By experiment, one obtains for WO3 (probably γ (monoclinic), tungsten lamp light, along b, 296 K) a refractive index of 2.376. Measurements on (ZrO2)0.9(MgO)0.1 (at 633 nm, cubic) yield a refractive index of 2.178. Measurements on CdGeP2 (I-42d, at 1000 nm, chalcopyrite, in the basal plane) yield a refractive index of 3.356. Measurements on NaCl (infrared, near transmission peak) yield a refractive index of 1.52.